When Co (β, for Co, 1465 to 1570 K) is measured, the diffusion prefactor D0 is 0.17 cm²/s.